Values from experiment

- C (Fd-3m, diamond): pressure derivative of the bulk modulus (lab-measured) 3.8
- MgAl2O4 (spinel, adiabatic, from single-crystal moduli): pressure derivative of the bulk modulus (lab-measured) 4.89